Experimental results

When ZnSe (F-43m, zincblende (B3)) is measured, the unit cell is a = 5.666 Å.
Researchers measured LaFe0.94Co0.06AsO (P4/nmm, ZrCuSiAs type) and found that its unit cell is a = 4.035 Å, c = 8.724 Å.
When CuFeO2 (R-3m, delafossite) is measured, the unit cell is a = 3.03 Å, c = 17.13 Å.
Researchers measured PbBi3Ti2NbO12 (tetragonal perovskite-type subcell) and found that its unit cell is a = 3.86 Å.
When ZrSnS3 (orthorhombic) is measured, the unit cell is a = 9.188 Å, b = 3.717 Å, c = 13.839 Å.
When Rb12In4P8 (triclinic) is measured, the unit cell is a = 9.397 Å, b = 12.5 Å, c = 15.927 Å.
When MnCl2(H2O)4 (α, P21/n setting, 298 K) is measured, the unit cell is b = 9.55 Å.
When ZnTe (P63mc, wurtzite, 298 K) is measured, the unit cell is a = 4.31 Å, c = 7.09 Å.
Researchers measured Pb3In6.67S13 (monoclinic) and found that its unit cell is c = 3.864 Å.
When WO2I2 (monoclinic) is measured, the unit cell is a = 17.095 Å, b = 3.899 Å, c = 7.492 Å.
When HgTh (Fm-3m, A1, high-temperature phase, above 500 °C) is measured, the unit cell is a = 4.8 Å.
Researchers measured Er6Mn23 (Fm-3m, Th6Mn23 type) and found that its unit cell is a = 12.321 Å.
When Na21Mg(SO4)10Cl3 (I-43d, d'ansite, synthetic, pseudo-cubic cell) is measured, the unit cell is a = 15.913 Å.
When TaC (cubic) is measured, the unit cell is a = 4.455 Å.
When Ti4Li2Co3O12 (Fd-3m, disordered spinel) is measured, the unit cell is a = 8.398 Å.
Researchers measured Sr(Cu0.5W0.5)O3 (tetragonal) and found that its unit cell is a = 7.66 Å, c = 8.4 Å.